Reported measurements

## YH2 (Fm-3m, fluorite, for Y-H)
Lab-measured results
bond length: 2.255 Å

## KH3(SeO4)2 (Se-OH bond, HSeO4 unit, for Se-O)
Lab-measured results
bond length: 1.718 Å

## CrS (four short bonds of distorted octahedron, for Cr-S)
Lab-measured results
bond length: 2.43 Å

## Ni (polycrystal, first PDF peak position, for Ni-Ni)
Lab-measured results
bond length: 2.5 Å

## Fe2.91Si0.09O4 (Fd-3m, spinel, octahedral site, for Fe-O)
Lab-measured results
bond length: 2.063 Å

## Cs6Mo24S26 (R-3, within Mo(4) triangle, for Mo-Mo)
Lab-measured results
bond length: 2.659 Å

## K2Re2Cl8(H2O)2 (P-1, for Re-Re)
Lab-measured results
bond length: 2.24 Å

## CsMnF4 (medium equatorial bond, for Mn-F, 24.3 K)
Lab-measured results
bond length: 1.924 Å

## YBa2Cu3O6.91 (Pmmm, orthorhombic, Cu(1)-O(1), chain Cu to apical O, for Cu-O)
Lab-measured results
bond length: 1.85 Å

## P4S10 (P-1, longer of two P-S bond types, for P-S)
Lab-measured results
bond length: 2.08 Å

## P (Cmce, black phosphorus, orthorhombic, shorter of two in-layer bonds, for P-P)
Lab-measured results
bond length: 2.224 Å

## Ho2Si2O7 (RE Di B, mean over SiO4 tetrahedron, third Si site, for Si-O)
Lab-measured results
bond length: 1.63 Å

## CeCo4B (P6/mmm, CeCo4B type, for Ce-Co)
Lab-measured results
bond length: 2.89 Å

## NpB2C (R-3m, ThB2C type, shortest Np-Np distance, between 6c sites, for Np-Np)
Lab-measured results
bond length: 3.24 Å

## NiF2 (P42/mnm, rutile, four equatorial bonds of octahedron, for Ni-F)
Lab-measured results
bond length: 2.022 Å

## MgSiO3 (R-3, ilmenite type, shorter of two distances, for Si-O)
Lab-measured results
bond length: 1.768 Å

## Ac2O3 (La2O3 type, mean M-O distance, for Ac-O)
Lab-measured results
bond length: 2.61 Å

## UFe2Si2 (I4/mmm, ThCr2Si2 type, for U-Fe)
Lab-measured results
bond length: 3.095 Å

## LiH3(SeO3)2 (Pc, O(5)-H(2), for O-H, 298 K)
Lab-measured results
bond length: 1.141 Å

## Sc3NiC4 (for Ni-C)
Lab-measured results
bond length: 2.094 Å

## K2ZrO3 (shortest, 1 of 5 bonds, for Zr-O)
Lab-measured results
bond length: 1.92 Å

## Eu3O4 (CaFe2O4 type, Eu2+ site, six prism O neighbours, for Eu-O)
Lab-measured results
bond length: 2.67 Å

## CdTe (for Cd-Te)
Lab-measured results
bond length: 2.804 Å

## Co80P20 (amorphous, asymmetric line shape analysis, for Co-P, 298 K)
Lab-measured results
bond length: 2.29 Å